Laboratory data

Q: What bond length has been measured for NbO2 (rutile type, the other two bonds of the octahedron, for Nb-O)?
A: 2.005 Å.

Task: give the experimental result for UPTe (Cm, within P2 dumbbell, for P-P, 120 K).
Answer: bond length 2.42 Å

Task: give the experimental result for (Na2O)1.29(Al2O3)11 (P63/mmc, beta alumina, mean, tetrahedral Al(2) site, for Al-O).
Answer: bond length 1.8 Å

Q: What bond length has been measured for BiPS4 (Ibca, shortest, for Bi-S)?
A: 2.68 Å.

Task: give the experimental result for CuCl2(H2O)2 (two short Cu-Cl bonds, for Cu-Cl).
Answer: bond length 2.31 Å

Task: give the experimental result for Nb (for Nb-Nb).
Answer: bond length 2.859 Å

Q: What bond length has been measured for EuF3 (orthorhombic, shortest of several, for Eu-F)?
A: 2.274 Å.

Task: give the experimental result for VSe2O6 (equatorial bonds, for V-O).
Answer: bond length 1.98 Å

Q: What bond length has been measured for LiMnO4(H2O)3 (P63mc, for Li-O)?
A: 2.09 Å.

Task: give the experimental result for PaO2 (Fm-3m, fluorite, for Pa-O).
Answer: bond length 2.38 Å

Q: What bond length has been measured for NbI4 (shortest (terminal) of three M-X distances in the MX6 octahedron, for Nb-I)?
A: 2.676 Å.

Task: give the experimental result for CaIrO3 (Cmcm, powder, post-perovskite, for Ir-O, 295 K).
Answer: bond length 1.97 Å

Q: What bond length has been measured for NiSO4(H2O)6 (for O-H)?
A: 0.975 Å.

Q: What bond length has been measured for Cd (P63/mmc, hcp, for Cd-Cd)?
A: 2.9731 Å.

Q: What bond length has been measured for KMnCl3(H2O)2 (P-1, longer of two Mn-O distances, for Mn-O)?
A: 2.187 Å.

Q: What bond length has been measured for Ba2YCu3O7 (Pmmm, orthorhombic, Ba-O(1), for Ba-O, 298 K)?
A: 2.7408 Å.

Task: give the experimental result for TlTe (hypervalent bonds, structure above 172 K, for Te-Te).
Answer: bond length 3.01 Å

Task: give the experimental result for Mn3(PO4)2 (β', grand mean over phosphate tetrahedra, for P-O).
Answer: bond length 1.537 Å

Q: What bond length has been measured for TaSe3 (P21/m, monoclinic, normal form, shortest intrachain anion pair, for Se-Se)?
A: 2.58 Å.

Q: What bond length has been measured for Np (for Np-Np, 298 K)?
A: 2.62 Å.

Task: give the experimental result for TiO2 (P42/mnm, rutile, metal-metal distance along c-axis chain, for Ti-Ti, along c).
Answer: bond length 2.96 Å

Task: give the experimental result for KNaPt(CN)4(H2O)3 (Cc, intra-chain Pt-Pt stacking distance, for Pt-Pt).
Answer: bond length 3.263 Å

Task: give the experimental result for Mg3As2 (Ia-3, Tl2O3 type, for Mg-As).
Answer: bond length 2.62 Å

Q: What bond length has been measured for C (graphite, for C-C)?
A: 1.415 Å.